Experiments find that AgFe2S3 (Cmce, sternbergite, calculated from X-ray cell) has a density of 4.275 g/cm³. Experiments find that Pb3(AsO4)2 (P63/m, hexagonal H5_7 type) has a density of 7.3 g/cm³. Experiments find that SiC (F-43m, β, 2273 K) has a density of 3.075 g/cm³. Experiments find that Tl2AgCu2As3S7 (gabrielite) has a density of 5.36 g/cm³. Experiments find that SiO2 (γ-tridymite) has a density of 2.26 g/cm³. Experiments find that SiO2 (quartz, given as specific gravity) has a density of 2.655 g/cm³. Experiment gives Na (bcc, 293 K) a density of 0.9712 g/cm³. Experiments find that Ca10(SiO4)3(SO4)3Cl2 (chlorellestadite, hexagonal, calculated from X-ray cell) has a density of 3.09 g/cm³.